Values from experiment

Experiment gives Mn0.84Fe2.14O4 (along [100], 298 K) a saturation magnetostriction of -14 10⁻⁶.
Experiment gives Fe (along [111]) a saturation magnetostriction of -19 10⁻⁶.
Experiments find that Ni0.796Fe0.204 (cooled at 1.2 C/h, more nearly ordered, along [111], 298 K) has a saturation magnetostriction of 2.1 10⁻⁶.
Experiment gives Co0.5Fe0.5 (along [100], 293 K) a saturation magnetostriction of 119 10⁻⁶.